Measured properties

According to lab measurements, Si (intrinsic, doubly negative vacancy term, for P) has an activation energy of diffusion of 4.37 eV.

In the laboratory, Si (neutral-vacancy component, intrinsic conditions, for As) shows an activation energy of diffusion of 3.44 eV.

According to lab measurements, Si (for Li, 298 to 1623 K) has an activation energy of diffusion of 0.655 eV.

According to lab measurements, W (Im-3m, bcc, self-diffusion, sum of vacancy formation and migration energies, for W) has an activation energy of diffusion of 5.5 eV.

According to lab measurements, Ti (Im-3m, β, below about 1200 C, for Sn) has an activation energy of diffusion of 1.3703 eV.

According to lab measurements, Ge (interstitial diffusion as singly charged ion, for Li) has an activation energy of diffusion of 0.57 eV.

In the laboratory, LaIn3 (Pm-3m, Cu3Au type, jump-frequency activation enthalpy, Cd tracer on In sublattice, In-poor phase boundary, for Cd) shows an activation energy of diffusion of 0.81 eV.

In the laboratory, BaO (vacancy component, for Ba, 603 to 1353 K) shows an activation energy of diffusion of 0.3 eV.

According to lab measurements, W (bcc, for W) has an activation energy of diffusion of 6.217 eV.

According to lab measurements, Si (positive-vacancy component, scales with p/ni, for Ga) has an activation energy of diffusion of 3.92 eV.

In the laboratory, Al (self-diffusion, for Al) shows an activation energy of diffusion of 1.2467 eV.

According to lab measurements, Cu (fcc, self-diffusion, for Cu) has an activation energy of diffusion of 2.07 eV.

In the laboratory, AgAu (50-50 alloy, tracer diffusion, for Au) shows an activation energy of diffusion of 1.9124 eV.

According to lab measurements, Pb (for Au) has an activation energy of diffusion of 0.41 eV.

In the laboratory, Si (low doping concentration, for As) shows an activation energy of diffusion of 3.971 eV.

In the laboratory, Ge (for As, 973 to 1173 K) shows an activation energy of diffusion of 2.39 eV.